{"formula": "Sb4O5Cl2 (monoclinic)", "source": "experimental", "density [g/cm³]": 5.01}
{"formula": "NdCl3(H2O)6", "source": "experimental", "density [g/cm³]": 2.32}
{"formula": "RhBiSe (pyrite type, ordered, 298 K)", "source": "experimental", "density [g/cm³]": 10.47}
{"formula": "Ag3Ge2S5Br (calculated from X-ray cell)", "source": "experimental", "density [g/cm³]": 4.481}
{"formula": "V (Im-3m, bcc)", "source": "experimental", "density [g/cm³]": 6.1}
{"formula": "YB(OH)4CO3 (Pbca, moydite-(Y), calculated from X-ray cell)", "source": "experimental", "density [g/cm³]": 3.01}
{"formula": "CoSO4 (298 K)", "source": "experimental", "density [g/cm³]": 3.71}
{"formula": "BaMoO3 (Pm-3m, cubic perovskite, theoretical density)", "source": "experimental", "density [g/cm³]": 7.08}
{"formula": "Ca3N2 (β, pseudohexagonal, theoretical (X-ray) density)", "source": "experimental", "density [g/cm³]": 2.67}
{"formula": "K3PO4 (orthorhombic, 290 K)", "source": "experimental", "density [g/cm³]": 2.564}
{"formula": "In1.8Sb0.2Se3 (hexagonal)", "source": "experimental", "density [g/cm³]": 5.98}
{"formula": "C (diamond, 293 K)", "source": "experimental", "density [g/cm³]": 3.514}